Measured properties

- GdRh: magnetic order (measured) ferromagnetic
- VBr3 (R-3): magnetic order (measured) antiferromagnetic
- Pt0.07Ni0.93: magnetic order (measured) ferromagnetic
- Mn11Ge8 (θ): magnetic order (measured) antiferromagnetic